Laboratory data

By experiment, one obtains for Ca3Si3O9 (wollastonite-Tc) a unit cell of a = 7.926 Å, b = 7.32 Å, c = 7.065 Å.

By experiment, one obtains for PbCa0.25Mn0.25Ta0.5O3 (pyrochlore type, anion-deficient, pseudocubic cell) a unit cell of a = 10.62 Å.

By experiment, one obtains for PuC0.61 (Fm-3m, NaCl type, quenched from the melt, nominal overall composition) a unit cell of a = 4.95 Å.

By experiment, one obtains for Zr2TlN (P63/mmc, M2AX (211 MAX phase)) a unit cell of a = 3.3 Å, c = 14.71 Å.

Measurements on GdCrO3 (orthorhombic) yield a unit cell of a = 5.315 Å, b = 5.527 Å, c = 7.608 Å.

Measurements on CdTe (hexagonal multilayer polytype) yield a unit cell of a = 4.6 Å, c = 45.1 Å.

By experiment, one obtains for Cu2(OH)3Cl (botallackite type) a unit cell of b = 6.12 Å.

By experiment, one obtains for K2SnO3 (orthorhombic) a unit cell of a = 10.31 Å, b = 7.11 Å, c = 5.72 Å.

By experiment, one obtains for SiO2 (P4232, melanophlogite, cubic subcell) a unit cell of a = 13.4 Å.

By experiment, one obtains for CaB2Si2O8 (danburite) a unit cell of a = 8.01 Å, b = 8.75 Å, c = 7.71 Å.

By experiment, one obtains for Na(NH4)2Ir(NO2)6 (cubic) a unit cell of a = 10.512 Å.

By experiment, one obtains for KBrO3 (R3m, G0_7 type) a unit cell of a = 6.02 Å, c = 8.16 Å.

Measurements on NaH3(SeO3)2 (paraelectric, monoclinic, 298 K) yield a unit cell of b = 4.82 Å.

By experiment, one obtains for AlN a unit cell of a = 3.112 Å, c = 4.98 Å.

By experiment, one obtains for PtIn2 (Fm-3m, C1 (fluorite or antifluorite type)) a unit cell of a = 6.35 Å.

By experiment, one obtains for Tm2Ge2O7 (P41212) a unit cell of a = 6.764 Å, c = 12.293 Å.